{"formula": "CaCO3 (R-3c, calcite)", "source": "experimental", "elastic constant C13 [GPa]": 56.8}
{"formula": "Hf (P63/mmc, hcp, 298 K)", "source": "experimental", "elastic constant C13 [GPa]": 66.1}
{"formula": "Ag2Al (hcp)", "source": "experimental", "elastic constant C13 [GPa]": 74.6}
{"formula": "Al2O3 (800 K)", "source": "experimental", "elastic constant C13 [GPa]": 110.6}
{"formula": "Mg0.8Fe0.2SiO3 (orthorhombic pyroxene, 298 K)", "source": "experimental", "elastic constant C13 [GPa]": 61.4}
{"formula": "SiO2 (α-quartz)", "source": "experimental", "elastic constant C13 [GPa]": 11.9}
{"formula": "CdS (P63mc, B4 (α-ZnS type), 300 K)", "source": "experimental", "elastic constant C13 [GPa]": 45.67}
{"formula": "Na3KAl4Si4O16 (nepheline, 298 K)", "source": "experimental", "elastic constant C13 [GPa]": 21}
{"formula": "Sn (white, 288 K)", "source": "experimental", "elastic constant C13 [GPa]": 44.09}
{"formula": "U (orthorhombic, 298 K)", "source": "experimental", "elastic constant C13 [GPa]": 21.8}
{"formula": "SiO2 (α quartz, constant electric field)", "source": "experimental", "elastic constant C13 [GPa]": 11.9}
{"formula": "SiC (α)", "source": "experimental", "elastic constant C13 [GPa]": 56}
{"formula": "La3Ga5SiO14 (langasite)", "source": "experimental", "elastic constant C13 [GPa]": 98.87}
{"formula": "Sn (white, 198 K)", "source": "experimental", "elastic constant C13 [GPa]": 39.49}
{"formula": "TiO2 (P42/mnm, rutile)", "source": "experimental", "elastic constant C13 [GPa]": 150}
{"formula": "Na2SO4 (orthorhombic)", "source": "experimental", "elastic constant C13 [GPa]": 26}
{"formula": "Be (hexagonal, adiabatic, 300 K)", "source": "experimental", "elastic constant C13 [GPa]": 14}
{"formula": "TiO2 (P42/mnm, rutile, adiabatic, 298 K)", "source": "experimental", "elastic constant C13 [GPa]": 149.6}
{"formula": "SiO2 (α-quartz, constant electric field, 298 K)", "source": "experimental", "elastic constant C13 [GPa]": 12.009}
{"formula": "Ca5(PO4)3F (fluorapatite, 298 K)", "source": "experimental", "elastic constant C13 [GPa]": 57.5}
{"formula": "PbTiO3", "source": "experimental", "elastic constant C13 [GPa]": 99}
{"formula": "CaMgSi2O6 (diopside, 298 K)", "source": "experimental", "elastic constant C13 [GPa]": 81}
{"formula": "CaMg2 (hexagonal, adiabatic, 298 K)", "source": "experimental", "elastic constant C13 [GPa]": 15}
{"formula": "PbMg0.2233Nb0.4467Ti0.33O3 (poled, small signal, laboratory grade)", "source": "experimental", "elastic constant C13 [GPa]": 102}